Experiments find that RbI (Fm-3m, NaCl structure, to CsCl structure, 298 K) has a transition pressure of 4.3 kbar.

Experiment gives Bi (second of two successive transitions, starting from the high-pressure phase, 298 K) a transition pressure of 27 kbar.

Experiments find that K2Hg(CN)4 (II, to phase III, hausmannite-type tetragonally distorted spinel) has a transition pressure of 8.5 kbar.

Experiment gives Mg2SiO4 (forsterite, to β phase (modified spinel, orthorhombic), approximate, 1273 K) a transition pressure of 125 kbar.